Pd0.5Co0.5 is a metal ($E_g$ = 0 eV). CoNb3S6 is a metal, with no band gap.